Reported measurements

[measured] Fe2O3 (n-type): band gap = 2.2 eV
[measured] ZnSe (F-43m, zincblende, low-temperature data where available): band gap = 2.8 eV
[measured] WO3: band gap = 2.7 eV
[measured] ZnSe (F-43m, zincblende, 0 K): band gap = 2.8 eV
[measured] Si (indirect, 403 K): band gap = 1.1 eV
[measured] CdSe (wurtzite, direct, T up to about 10 K, 10 K): band gap = 1.8 eV
[measured] K3Sb (P63/mmc, hexagonal, Na3As type, n-type): band gap = 1.1 eV
[measured] ReSi1.75 (approximate value): band gap = 0.1 eV